Experiments find that Co6Mo6C (η-carbide type) has a Curie-Weiss temperature of -73 K. Experiments find that UAl2 (Curie-Weiss fit from 20 to 800 °C, for U) has a Curie-Weiss temperature of -160 K. Experiments find that Pd0.5In0.5 (Curie-Weiss fit with added temperature-independent term) has a Curie-Weiss temperature of -11 K. Experiments find that CeCd2 (CeCd2 type) has a Curie-Weiss temperature of -56 K. Experiment gives PrAlO3 (powder, Curie-Weiss fit above 325 K) a Curie-Weiss temperature of -90 K. Experiments find that SrCo2P2 (Curie-Weiss fit 200-300 K, along c) has a Curie-Weiss temperature of -90 K. Experiments find that MnSe2 (Pa-3, cubic) has a Curie-Weiss temperature of -483 K. Experiments find that PrAs (Fm-3m, NaCl type) has a Curie-Weiss temperature of -8 K. Experiments find that Ag2NiFeF7 (weberite type) has a Curie-Weiss temperature of -61 K. Experiment gives CrCl3 (Curie-Weiss fit above about 100 K) a Curie-Weiss temperature of 27 K. Experiment gives MnDy4Se7 (monoclinic, MnDy4S7 type) a Curie-Weiss temperature of -10 K. Experiments find that KFeFe(CN)6 (soluble Prussian blue, Curie-Weiss fit, 200-300 K) has a Curie-Weiss temperature of 22 K. Experiments find that SmNiSi2 (Cmcm, CeNiSi2 type) has a Curie-Weiss temperature of -4 K. Experiments find that TbAl2 has a Curie-Weiss temperature of 108 K. Experiments find that NdRu2Si2 has a Curie-Weiss temperature of -6 K. Experiments find that Yb2S3 has a Curie-Weiss temperature of -65 K. Experiment gives CuBeF4(H2O)5 (paramagnetic Cu sublattice at (1/2,1/2,0) only) a Curie-Weiss temperature of 0.07 K. Experiment gives Y0.45Ca0.55MnO3 (Pnma, powder, orthorhombic perovskite, fit just below charge-ordering temperature) a Curie-Weiss temperature of -301 K. Experiments find that Fe2(SO4)3 has a Curie-Weiss temperature of -61 K. Experiments find that Fe (paramagnetic Curie temperature, extrapolated from above Tc) has a Curie-Weiss temperature of 1093 K. Experiments find that HoSb has a Curie-Weiss temperature of -2.5 K. Experiment gives Y2Ru2O7 (Fd-3m, pyrochlore) a Curie-Weiss temperature of -1100 K. Experiment gives Pr2Ir2O7 (Fd-3m, pyrochlore, approximate value) a Curie-Weiss temperature of -20 K. Experiment gives MnCl2(H2O)4 (monoclinic) a Curie-Weiss temperature of -1.8 K. Experiments find that Mn(F2PS2)2 (90 to 300 K) has a Curie-Weiss temperature of -38 K. Experiment gives Eu (Im-3m, bcc, polycrystal or average) a Curie-Weiss temperature of 100 K. Experiment gives PrNi a Curie-Weiss temperature of 23 K. Experiment gives CrF4 (amorphous) a Curie-Weiss temperature of -70 K. Experiment gives Na5V3F14 (chiolite type) a Curie-Weiss temperature of -48 K. Experiments find that Pt (fit over 290-720 K) has a Curie-Weiss temperature of -1096 K. Experiment gives MgNiZn (Fd-3m, MgCu2 type, from interpolated susceptibility data, 81-293 K, no diamagnetic correction) a Curie-Weiss temperature of -683 K. Experiments find that VOF (P42/mnm, rutile) has a Curie-Weiss temperature of -10 K.